Experiment gives K3Co(CN)6 (2p3/2, for Co) a core-level binding energy of 781.9 eV. Experiment gives Ca (2s, for Ca) a core-level binding energy of 438 eV. Experiment gives Yb (5s1/2, for Yb) a core-level binding energy of 53 eV. Experiments find that Li1.27Cr0.2Mn0.53O2 (R-3m, powder, layered hexagonal, 2p1/2, Cr3+, for Cr) has a core-level binding energy of 586.72 eV. Experiment gives Mg(PO3)2 (amorphous, O 1s, bridging oxygen, fitted component, C 1s referenced, for O) a core-level binding energy of 533.5 eV. Experiment gives Mo (3s, for Mo) a core-level binding energy of 505 eV. Experiments find that Gd2CuO4 (1s, main peak, approximate, for O) has a core-level binding energy of 528.5 eV. Experiments find that KIO4 (2p3/2, charging-corrected, relative to vacuum, for K) has a core-level binding energy of 298 eV.